Bandgap
- Tl4CdI6: 2.8 eV
- Li2CdSnSe4: 2.2 eV
- Cd3P2: 0.55 eV
- CdSnP2: 1.17 eV